Researchers measured Ca48Mg27Cu25 (amorphous) and found that its Poisson's ratio is 0.24.

When (ZrO2)0.88(Y2O3)0.12 (Fm-3m, fluorite, Hill average from single-crystal constants, 298 K) is measured, the Poisson's ratio is 0.32.

When Sm3Ga5O12 (Ia-3d, garnet, cubic, Hill average of single-crystal constants, 293 K) is measured, the Poisson's ratio is 0.28.

Researchers measured TiN (cubic) and found that its Poisson's ratio is 0.19.

Researchers measured CsI (Pm-3m) and found that its Poisson's ratio is 0.26.

When Y3Al5O12 (garnet) is measured, the Poisson's ratio is 0.25.

Researchers measured Zn (polycrystal, textured rolled sheet, 2.27 mm thick, along rolling direction) and found that its Poisson's ratio is 0.3.

When Si3N4 (ceramic, hot-pressed, 1473 K) is measured, the Poisson's ratio is 0.27.